{"formula": "LaAlO3", "source": "measured", "static permittivity": 24}
{"formula": "SbCl3 (at 100 MHz, 290 to 295 K)", "source": "measured", "static permittivity": 5.34}
{"formula": "KGaGe3O8 (ceramic, at microwave frequency)", "source": "measured", "static permittivity": 6.2}
{"formula": "Si3N4 (ceramic, approximate, at 1 MHz, pressureless sintered)", "source": "measured", "static permittivity": 9.4}